formula	melting point (measured) [°C]
Co2SiO4	1420
Al(BrO3)3(H2O)9	62.3
As2S3	320
Li2ZrCl6 (above 1 atm decomposition temperature)	535